As measured, Be12Mo (I4/mmm, D2b) is found to have a unit cell of a = 7.251 Å, c = 4.234 Å.
As measured, Ce2(SO4)3(H2O)8 (orthorhombic) is found to have a unit cell of a = 9.93 Å, b = 17.33 Å, c = 9.52 Å.
As measured, TmH0.11 (300 K) is found to have a unit cell of a = 3.548 Å, c = 5.589 Å.
Au2Bi (cubic) was studied experimentally, and its unit cell equals a = 7.958 Å.
As measured, Au47.2In37.2Gd15.6 (1/1 approximant, Tsai-type) is found to have a unit cell of a = 15.07 Å.
As measured, Ag0.33V2O5 (β) is found to have a unit cell of a = 15.385 Å, b = 3.615 Å.
Cr (Im-3m, α (bcc)) was studied experimentally, and its unit cell equals a = 2.881 Å.
InP (300 K) was studied experimentally, and its unit cell equals a = 5.86 Å.
Ga2Pt (cubic) was studied experimentally, and its unit cell equals a = 5.922 Å.
AgGaGeSe4 (tetragonal) was studied experimentally, and its unit cell equals a = 5.826 Å, c = 10.382 Å.
As measured, PuO2 (Fm-3m, fluorite) is found to have a unit cell of a = 5.386 Å.
PdBe5 (MgCu2 type (C15), A sites partly occupied by Be) was studied experimentally, and its unit cell equals a = 5.98 Å.